Experimental results

Kr (Fm-3m, fcc, 0 K) was studied experimentally, and its Debye temperature equals 71.9 K. As measured, KBr (calorimetric) is found to have a Debye temperature of 177 K. Cs (calorimetric) was studied experimentally, and its Debye temperature equals 44 K. Tl (from data near half the Debye temperature, calorimetric) was studied experimentally, and its Debye temperature equals 90 K. CaF2 (limit at 0 K, calorimetric) was studied experimentally, and its Debye temperature equals 508 K. Na (best overall fit to heat capacity data, calorimetric) was studied experimentally, and its Debye temperature equals 158 K. As measured, Y3Al5O12 is found to have a Debye temperature of 754 K. KCl (from specific heat at T near half the Debye temperature, calorimetric) was studied experimentally, and its Debye temperature equals 230 K. Pb0.50Sn0.50Te (Fm-3m, NaCl structure, from room-temperature elastic constants, elastic) was studied experimentally, and its Debye temperature equals 181.7 K. K0.5Rb0.5Cl (Fm-3m, rock salt, Hill average from single-crystal constants, elastic, 300 K) was studied experimentally, and its Debye temperature equals 191 K. Ti0.6321Nb0.3639Mn0.0040 (Im-3m, bcc, beta-annealed and quenched, calorimetric) was studied experimentally, and its Debye temperature equals 226 K. As measured, Bi (rhombohedral, derived from measured isothermal elastic constants, elastic) is found to have a Debye temperature of 128 K.